compound	exciton binding energy (measured) [meV]
CdSe	13.2
InAs (4.2 K)	1.7
CdSe (P63mc, wurtzite, direct, B exciton)	16
GaN (anisotropically strained sample, low temperature)	29
CdTe (F-43m, zincblende)	10
GaP (direct exciton)	5
Ge (indirect exciton, lower level of split ground state, 4.2 K)	4.15
ZnO (P63mc, wurtzite, B valence band exciton)	57
TmSe0.45Te0.55 (Fm-3m, rocksalt, 4f-5d exciton)	60
GaSe (from n=1 and n=2 exciton peaks, 4.5 K)	20.1
ZnO (P63mc, zincite, B valence band, 4.2 K)	66.8
GaSe	19.5
GaN (P63mc, wurtzite, A exciton)	25.3
GaAs (bulk free exciton)	4.7
ZnO (A exciton, approximate)	60
LiH (from 1s-2s spacing, hydrogen-like series)	42
Cu2O (Rydberg of yellow exciton series, n = 2 and above)	97.2
CuInS2 (n-type, Cu/In = 0.89, A exciton, 4.2 K)	16
CdSe (B exciton, 1.8 K)	16
BN (hexagonal, indirect exciton, approximate)	130
BaO	56
C (diamond)	80
InAs (direct exciton)	1
Ge (Fd-3m, diamond, indirect exciton)	4.15